Measured properties

Experiments find that Fe23B6 has a Curie temperature of 698 K. Experiment gives ErRh4B4 (on cooling, reentrant from superconducting state) a Curie temperature of 0.9 K. Experiment gives RbNiF3 (6H hexagonal perovskite) a Curie temperature of 140 K. Experiment gives VBO3 (R-3c, calcite type) a Curie temperature of 32 K. Experiments find that BaFe12O19 has a Curie temperature of 740 K. Experiment gives Y3Fe4AlO12 (Ia-3d, garnet) a Curie temperature of 430 K. Experiments find that CrO2 (powder, tetragonal) has a Curie temperature of 389 K. Experiment gives GdFe10.8Re1.2 (I4/mmm, ThMn12 type) a Curie temperature of 518 K. Experiment gives CeS1.39 (I-43d, Th3P4 type) a Curie temperature of 6.6 K. Experiment gives TbNi4B a Curie temperature of 18 K. Experiment gives Ba0.50Sr1.50FeMoO6 a Curie temperature of 413 K. Experiments find that Fe2CrAl (B2 type, disordered) has a Curie temperature of 376 K.